Ge (calorimetric, 0 K) by measurement -> Debye temperature 374 K
NbC (per gram-atom basis, average or preferred value, calorimetric) by measurement -> Debye temperature 761 K
Eu(NH3)6 by measurement -> Debye temperature 43 K
RbBr (effective value at T near half the Debye temperature, calorimetric) by measurement -> Debye temperature 130 K